Mg1.84Fe0.16SiO4 (olivine, olivine, 92% forsterite, 298 K) by measurement -> elastic constant C22 197.6 GPa
SnF2 (monoclinic, Cartesian axes 1 along a, 2 along b, 293 K) by measurement -> elastic constant C22 20.65 GPa
Fe2SiO4 (550 K) by measurement -> elastic constant C22 164.9 GPa
BeAl2O4 (chrysoberyl, Cr-doped) by measurement -> elastic constant C22 464 GPa